Laboratory data

formula	unit cell (lab-measured)
Li4SiO4 (ceramic, biphasic sample with nominal 50 mol% Li2TiO3)	a = 11.542 Å, b = 6.112 Å, c = 16.744 Å
BaTiO3 (Pm-3m, cubic perovskite, high-temperature paraelectric phase)	a = 4 Å
Tm4Th5S16 (monoclinic, B-centred cell)	a = 15.94 Å, b = 10.17 Å, c = 13.28 Å
Mn0.6Fe2.4O4 (Fd-3m, spinel)	a = 8.472 Å
Co(NH3)6I2 (K2PtCl6 type)	a = 10.92 Å
MgB2 (P6/mmm)	a = 3.08 Å, c = 3.52 Å
Yb2O2S (P-3m1, La2O3 type)	a = 3.723 Å, c = 6.503 Å
Sc2C (rhombohedral)	a = 3.337 Å, c = 16.347 Å